Fe3S4 (greigite, against alpha-Fe; tetrahedral Fe(III) site, for Fe, 300 K) was studied experimentally, and its isomer shift equals 0.28 mm/s. As measured, EuBr3 (powder, vs EuF3, for Eu, 298 K) is found to have an isomer shift of 0.166 mm/s. SnF4 (relative to β-Sn, for Sn, 77 K) was studied experimentally, and its isomer shift equals -3.1 mm/s. K4Fe(CN)6(H2O)3 (relative to metallic iron, for Fe, 168 K) was studied experimentally, and its isomer shift equals 0.003 mm/s. EuPd2Si2 (I4/mmm, polycrystal, ThCr2Si2 type, relative to 151SmF3 source, main component, for Eu, 296 K) was studied experimentally, and its isomer shift equals -7.61 mm/s. Na2TeO3 (against 125I/Cu, for Te, 78 K) was studied experimentally, and its isomer shift equals 0.22 mm/s. As measured, Ca1.5GdTh0.5ZrFe4O12 (garnet, relative to alpha-Fe, octahedral site, for Fe, 298 K) is found to have an isomer shift of 0.404 mm/s. As measured, Ru(NH3)5(NO)Cl3(H2O) (relative to Ru metal, for Ru) is found to have an isomer shift of -0.16 mm/s. As measured, EuRh2 (153Eu 103-keV transition, relative to Eu2O3, for Eu, 4.2 K) is found to have an isomer shift of -2.1 mm/s. As measured, Ba2FeS3 (relative to Fe metal, for Fe, 300 K) is found to have an isomer shift of 0.62 mm/s. As measured, CaTe (against ZnTe source, for Te, 77 K) is found to have an isomer shift of -0.2 mm/s. Ti0.869Fe0.131 (powder, β, against Co-57 in stainless steel source at 900 C, for Fe, 1173 K) was studied experimentally, and its isomer shift equals 0.06 mm/s. Cu0.8Ni0.2 (61Ni, relative to 15% Cr/Ni alloy, for Ni, 80 K) was studied experimentally, and its isomer shift equals -0.1 mm/s. As measured, Te(OH)6 (monoclinic, vs 125I/Cu source, taking TeO2 as +0.91, for Te, 80 K) is found to have an isomer shift of -1.01 mm/s. As measured, EuY2Se4 (151Eu, Eu2+, against Eu2O3, for Eu, 298 K) is found to have an isomer shift of -13.8 mm/s. As measured, (NH4)2IrCl6 (193Ir 73 keV line, against 193Os/Os source, for Ir, 4.2 K) is found to have an isomer shift of -1.45 mm/s. As measured, CaTeO4 (against 125I/Cu, for Te, 80 K) is found to have an isomer shift of -0.97 mm/s. Sr(Sn(OH)3)2(H2O)2 (relative to alpha-Sn, for Sn) was studied experimentally, and its isomer shift equals 0.56 mm/s. SnI4 (relative to SnO2, liquid nitrogen temperature, for Sn) was studied experimentally, and its isomer shift equals 1.45 mm/s. As measured, NpRh3 (237Np, against NpAl2, for Np, 4.2 K) is found to have an isomer shift of -3.21 mm/s. Sm2BaZnO5 (powder, against alpha-Fe; dilute Fe dopant, likely at Sm site, 65% area, for Fe) was studied experimentally, and its isomer shift equals 0.13 mm/s. As measured, KFeF3 (against 310 stainless steel, for Fe, 298 K) is found to have an isomer shift of 1.39 mm/s. As measured, (NH4)2FeCl5(H2O) (against metallic iron, for Fe, 77 K) is found to have an isomer shift of 0.55 mm/s. As measured, Co2.9Fe0.1S4 (against metallic Fe; octahedral Fe3+, for Fe, 298 K) is found to have an isomer shift of 0.25 mm/s. Dy2Fe23B3 (relative to alpha-Fe, 48e2 site, sample listed as amorphous, for Fe, 298 K) was studied experimentally, and its isomer shift equals -0.128 mm/s. As measured, (Y0.85Ca0.15)(SrBa)Cu2.49Fe0.01(BO3)0.50O5.50 (P4/mmm, polycrystal, vs metallic Fe at RT; species I, Fe with B near neighbour, for Fe, 298 K) is found to have an isomer shift of 0.181 mm/s. As measured, Fe80B20 (amorphous, average, relative to pure iron, for Fe, 298 K) is found to have an isomer shift of 0.07 mm/s. As measured, Fe9(PO4)O8 (Fe(2) octahedral Fe(III), relative to α-iron, fit model I, for Fe, 292 K) is found to have an isomer shift of 0.35 mm/s. As measured, Fe3(PO4)2(H2O)8 (vivianite, vs room-temperature alpha-Fe; Fe2+ at M1; natural, partly oxidised, for Fe, 298 K) is found to have an isomer shift of 1.18 mm/s. Fe2Zr (Fd-3m, C15, relative to alpha-Fe, for Fe, 4.2 K) was studied experimentally, and its isomer shift equals -0.057 mm/s. As measured, FePO4(H2O)2 (strengite, Fe3+, second sample, doublet of 35% area, relative to room-temperature alpha-Fe, for Fe) is found to have an isomer shift of 0.39 mm/s. Na4XeO6(H2O)2 (against NaI(129) source, liquid helium temperature, zero within error, nominal hydrate composition, for Xe) was studied experimentally, and its isomer shift equals -0.3 mm/s.